In the laboratory, NH4Al(SO4)2(H2O)12 (298 K) shows a volume thermal expansion coefficient of 28.8 10⁻⁶/K.
In the laboratory, KAlSi3O8 (orthoclase) shows a volume thermal expansion coefficient of 17 10⁻⁶/K.
In the laboratory, LiI(H2O)3 (194 to 273 K) shows a volume thermal expansion coefficient of 167 10⁻⁶/K.
In the laboratory, Fe2SiO4 (olivine (fayalite), 673 K) shows a volume thermal expansion coefficient of 30 10⁻⁶/K.
In the laboratory, (Mg0.7Co0.1Li0.1Sc0.1)2Si2O6 (Pbcn, protopyroxene, mean from room temperature) shows a volume thermal expansion coefficient of 21.2 10⁻⁶/K.
According to lab measurements, LiF (mean over range, 89 to 194 K) has a volume thermal expansion coefficient of 61 10⁻⁶/K.
According to lab measurements, Au has a volume thermal expansion coefficient of 44 10⁻⁶/K.
In the laboratory, KAlSi3O8 (microline, 673 K) shows a volume thermal expansion coefficient of 17 10⁻⁶/K.
According to lab measurements, CaMgSi2O6 (C2/c, diopside) has a volume thermal expansion coefficient of 34.1 10⁻⁶/K.
According to lab measurements, MgHfW3O12 (Pnma, orthorhombic, 400 to 873 K) has a volume thermal expansion coefficient of -3.7 10⁻⁶/K.
According to lab measurements, MgO (298 K) has a volume thermal expansion coefficient of 31.5 10⁻⁶/K.
In the laboratory, Fe2SiO4 (Pnma, fayalite, 298 K) shows a volume thermal expansion coefficient of 25.7 10⁻⁶/K.
In the laboratory, CoO (Fm-3m, rock salt, 298 K) shows a volume thermal expansion coefficient of 53.6 10⁻⁶/K.
According to lab measurements, CaI2 (293 to 423 K) has a volume thermal expansion coefficient of 91 10⁻⁶/K.
In the laboratory, MgSiO3 (protoenstatite, 1353 to 1633 K) shows a volume thermal expansion coefficient of 16.7 10⁻⁶/K.
According to lab measurements, NaF (mean over range, 194 to 273 K) has a volume thermal expansion coefficient of 98 10⁻⁶/K.
According to lab measurements, Al (three times linear coefficient) has a volume thermal expansion coefficient of 70.5 10⁻⁶/K.
In the laboratory, Zr (contains 1.2 at.% Hf) shows a volume thermal expansion coefficient of 17.47 10⁻⁶/K.
In the laboratory, LiF (mean over range, 194 to 273 K) shows a volume thermal expansion coefficient of 92 10⁻⁶/K.
According to lab measurements, Ni (373 K) has a volume thermal expansion coefficient of 38.2 10⁻⁶/K.
According to lab measurements, NaF (mean over range printed as 0-79 C) has a volume thermal expansion coefficient of 98 10⁻⁶/K.
In the laboratory, Cu shows a volume thermal expansion coefficient of 51 10⁻⁶/K.
According to lab measurements, MgAl2O4 (750 K) has a volume thermal expansion coefficient of 26.9 10⁻⁶/K.
In the laboratory, AgGaSe2 (I-42d, powder, chalcopyrite, 301 K) shows a volume thermal expansion coefficient of 19.5 10⁻⁶/K.
In the laboratory, KH2PO4 shows a volume thermal expansion coefficient of 82 10⁻⁶/K.
In the laboratory, FeAl2O4 (Fd-3m, hercynite, spinel type, 13% inversion at end points, 298 to 973 K) shows a volume thermal expansion coefficient of 25.2 10⁻⁶/K.
According to lab measurements, Pb0.94Cd0.06TiO3 (powder, perovskite, mean below the Curie temperature) has a volume thermal expansion coefficient of -24 10⁻⁶/K.
In the laboratory, Al0.5Ga0.5PO4 (C2221, low cristobalite, orthorhombic, mean below transition to cubic phase) shows a volume thermal expansion coefficient of 71.9 10⁻⁶/K.
According to lab measurements, CsCl (Fm-3m, NaCl type, 773 to 843 K) has a volume thermal expansion coefficient of 150 10⁻⁶/K.
In the laboratory, Ca3Fe2(SiO4)3 (garnet (andradite), 673 K) shows a volume thermal expansion coefficient of 25 10⁻⁶/K.
According to lab measurements, KF has a volume thermal expansion coefficient of 99 10⁻⁶/K.
In the laboratory, K3PO4 (mean over range, 80 to 195 K) shows a volume thermal expansion coefficient of 80 10⁻⁶/K.